Reported measurements

Task: give the experimental result for KNCS.
Answer: formation enthalpy -48.02 kcal/mol

Q: What formation enthalpy has been measured for NaF (from solid metal and gaseous halogen)?
A: -136 kcal/mol.

Q: What formation enthalpy has been measured for WO3?
A: -195.2 kcal/mol.

Q: What formation enthalpy has been measured for Ca3P2 (298 K)?
A: -120 kcal/mol.